Reported measurements

BaTiO3 (tetragonal, [111]-poled multidomain, 40 um domains, along [111], 298 K) | experimental | piezoelectric coefficient d31 -97.8 pC/N
AlN (P63mc, wurtzite) | experimental | piezoelectric coefficient d31 -1.9 pC/N
LiNbO3 | experimental | piezoelectric coefficient d31 -0.86 pC/N
BaTiO3 (P4mm, tetragonal, [111]-poled engineered domains, 5.5 um domain size, along [111]) | experimental | piezoelectric coefficient d31 -230 pC/N
Ba(NO2)2(H2O) | experimental | piezoelectric coefficient d31 -1.73 pC/N
BaTiO3 (effective, [111]-poled multidomain, 5.5 um domains, along [111], 298 K) | experimental | piezoelectric coefficient d31 -230 pC/N
PbNb2O6 (orthorhombic (mm2)) | experimental | piezoelectric coefficient d31 -43 pC/N
ZnS (hexagonal) | experimental | piezoelectric coefficient d31 -1.13 pC/N
Ba0.9Pb0.1TiO3 (ceramic, poled) | experimental | piezoelectric coefficient d31 -23 pC/N
Pb(Zr0.468Ti0.432Mn0.0333Sb0.0667)O3 (ceramic, poled, low field, undoped base composition; printed as absolute value) | experimental | piezoelectric coefficient d31 -44 pC/N
PbZn0.2933Nb0.5867Ti0.12O3 | experimental | piezoelectric coefficient d31 -148 pC/N
Ba0.97Pb0.03TiO3 (ceramic, composition converted from mass percent) | experimental | piezoelectric coefficient d31 -38 pC/N
PbZn0.3067Nb0.6133Ti0.08O3 ([001] oriented) | experimental | piezoelectric coefficient d31 -1400 pC/N
BaTiO3 (ceramic, poled, typical value) | experimental | piezoelectric coefficient d31 -80 pC/N
NaNO2 (orthorhombic) | experimental | piezoelectric coefficient d31 -1.1 pC/N
Pb0.988(Ti0.48Zr0.52)0.976Nb0.024O3 (ceramic, perovskite, tetragonal, poled) | experimental | piezoelectric coefficient d31 -171 pC/N